Values from experiment

| composition | extinction coefficient, experimental |
|---|---|
| CuAlO2 (film, at 400 nm, 400 nm thick nanocrystalline film, grains over 90 nm, 298 K) | 0.08 |
| Hf (at 1240 nm, in the basal plane) | 3.76 |
| As2Se3 (at 605 nm, along a) | 0.079 |
| TaSi2 (P6222, at 1549.8 nm, C40, in the basal plane) | 2.548 |
| Ge2Sb2Te5 (amorphous, film, at 405 nm, 298 K) | 2 |
| ZnSe (film, at 515 nm) | 0.0034 |
| Cu (film, at 450 nm, evaporated mirror coating) | 2.2 |
| CdTe (at 632 nm, 298 K) | 0.2 |
| Bi (at 589.3 nm, bulk metal) | 3.31 |
| Au (at 10600 nm, 298 K) | 75.9 |
| Tb22Fe67Co11 (amorphous, film, at 780 nm) | 3.5 |
| Au (film, at 500 nm, 298 K) | 1.84 |
| InP (at 590.4 nm, 524 K) | 0.46403 |
| Al (at 589.29 nm) | 7.0674 |
| LiF (at 84.34 nm) | 0.73 |
| GaAs (at 826.6 nm) | 0.08 |
| Cu (at 589 nm) | 2.57 |
| InP (at 310 nm, 245 K) | 1.7223 |
| Cu (film, at 1000 nm) | 6.27 |
| Au (film, at 650 nm, evaporated mirror coating) | 3.374 |
| Cr3Si (film, at 210.1 nm, polycrystalline film) | 0.841 |
| Na (at 580 nm) | 2.42 |
| Si (at 308 nm, 300 K) | 3.616 |
| Ag (at 650 nm) | 4.06 |